GaP (298 K) by measurement -> standard entropy 12 cal/(mol K)
GeS (orthorhombic, 298 K) by measurement -> standard entropy 16 cal/(mol K)
HgO (yellow, 298 K) by measurement -> standard entropy 17 cal/(mol K)
K2SO4 (β, 298 K) by measurement -> standard entropy 42 cal/(mol K)
Al2Se3 (298 K) by measurement -> standard entropy 37 cal/(mol K)
VCl2 (P-3m1, CdI2 type, 298 K) by measurement -> standard entropy 23 cal/(mol K)
Fe3Si4O10(OH)2 (298 K) by measurement -> standard entropy 85 cal/(mol K)
BaMoO4 (298 K) by measurement -> standard entropy 34 cal/(mol K)
CdTe (298 K) by measurement -> standard entropy 22 cal/(mol K)
Fe3C (cementite, 298 K) by measurement -> standard entropy 26 cal/(mol K)
Y2O3 (includes estimated entropy below lowest measured temperature, 298.15 K) by measurement -> standard entropy 24 cal/(mol K)
NaAlSi2O6 (jadeite, 298 K) by measurement -> standard entropy 32 cal/(mol K)
AgIO3 (298 K) by measurement -> standard entropy 38 cal/(mol K)
ThS2 (298.15 K) by measurement -> standard entropy 23 cal/(mol K)
Ca(NO3)2(H2O)3 (298 K) by measurement -> standard entropy 76 cal/(mol K)
ThO2 (thorianite, cubic, 298 K) by measurement -> standard entropy 16 cal/(mol K)